Measured properties

compound	Young's modulus (measured) [GPa]
ZnO (polycrystal, hexagonal, polycrystal average from single-crystal data, 293 K)	122
Au (333 K)	77.19
Si3N4 (amorphous, film)	258
Th (298 K)	68.65
Mg (angle as printed, along 53.5°)	42.83
Pu (α)	99.047
Al23O27N5 (Fd-3m, ceramic, spinel (gamma-AlON))	323.26
MgAl2O4 (ceramic)	273
Mg70Ca10Al20 (amorphous, rapidly quenched ribbon)	35
Cr2O3 (probably elevated)	276
Al2O3 (R-3c, ceramic, α, 99.5% alumina, density 3.89 g/cm3, 293 K)	372
W (same in all crystal directions)	393
Al2O3 (ceramic, 99.5% purity, density 3.89 g/cm3, 293 K)	372
SiC (ceramic, sintered, dense)	400
BeO	400
Eu (bcc)	18.2
Ti0.9056In0.0944 (P63/mmc, polycrystal, alpha, 20 wt% In)	124.43
W (293 K)	384
SiO2 (amorphous)	66.3
HfC	505
Ni (Nickel 200, commercial purity, 298 K)	204
Si3N4 (ceramic, hot pressed, about 1% Mg and Fe impurities, stress perpendicular to pressing direction, 1473 K)	255
Si3N4 (P63, β, along c)	540
Ru (polycrystal, forged)	414